BaTiO3 (film) was studied experimentally, and its refractive index equals 2.5.

As measured, (NH4)2(UO2)(NO3)4(H2O)2 (at 589 nm, monoclinic, greatest principal value) is found to have a refractive index of 1.6.

MgB4O7(H2O)9 (at 589 nm, hungchaoite, greatest principal value) was studied experimentally, and its refractive index equals 1.5.

SiC (at 589 nm, hexagonal, in the basal plane, 298 K) was studied experimentally, and its refractive index equals 2.6.

As measured, BeAl2O4 (at 589 nm, chrysoberyl, second yellow gem, least principal value) is found to have a refractive index of 1.7.

As measured, HfO2 (film, at 8000 nm, e-beam evaporated) is found to have a refractive index of 1.9.

ZnS (film, at 532.25 nm, evaporated, fine-grained polycrystalline) was studied experimentally, and its refractive index equals 2.4.

As measured, ZnS (powder, pigment average) is found to have a refractive index of 2.3.

As measured, Al0.2Ga0.3In0.5P (at 590 nm) is found to have a refractive index of 3.5.

CaAl2Si2O8 (at 589 nm, anorthite, middle principal value) was studied experimentally, and its refractive index equals 1.6.

As measured, Si3N4 (amorphous, film, at 600 nm) is found to have a refractive index of 1.9.

NaBa2(NbO3)5 (at 589 nm, least principal value) was studied experimentally, and its refractive index equals 2.2.

As measured, S (at 589 nm, α, rhombic, greatest principal value, 298 K) is found to have a refractive index of 2.2.

Na2K7Cl9 (at 589 nm) was studied experimentally, and its refractive index equals 1.5.

TiO2 (at 632 nm, 298 K) was studied experimentally, and its refractive index equals 2.7.

As measured, KGd(WO4)2 (Yb-doped, greatest principal value) is found to have a refractive index of 2.